{"formula": "V3Ga (Pm-3n, A15, bulk diffusion, for V)", "source": "measured", "activation energy of diffusion [kJ/mol]": 415}
{"formula": "MnS (for Fe, 1253 to 1473 K)", "source": "measured", "activation energy of diffusion [kJ/mol]": 268}
{"formula": "Au (Fm-3m, fcc, for Au)", "source": "measured", "activation energy of diffusion [kJ/mol]": 176.7}
{"formula": "CaF2 (Fm-3m, fluorite, 4He, natural sample, for He)", "source": "measured", "activation energy of diffusion [kJ/mol]": 128}
{"formula": "Al (for Cd, 714 to 907 K)", "source": "measured", "activation energy of diffusion [kJ/mol]": 124}
{"formula": "Zr0.85Ca0.15O1.85 (Fm-3m, fluorite, metastable cubic phase, for O)", "source": "measured", "activation energy of diffusion [kJ/mol]": 127}
{"formula": "Fe0.985Cr0.015 (for Fe, 953 to 1093 K)", "source": "measured", "activation energy of diffusion [kJ/mol]": 252.5}
{"formula": "Al2O3 (R-3c, α, for Ni, 1473 to 1973 K)", "source": "measured", "activation energy of diffusion [kJ/mol]": 280}
{"formula": "NaCl (intrinsic, above 820 K, for Na)", "source": "measured", "activation energy of diffusion [kJ/mol]": 173}
{"formula": "Fe0.84Cr0.16 (polycrystal, for Cr, 1073 to 1673 K)", "source": "measured", "activation energy of diffusion [kJ/mol]": 218.1}
{"formula": "Ti (β, dilute, below 1940 K, for N)", "source": "measured", "activation energy of diffusion [kJ/mol]": 142}
{"formula": "Ir (fcc, for Ir)", "source": "measured", "activation energy of diffusion [kJ/mol]": 438.8}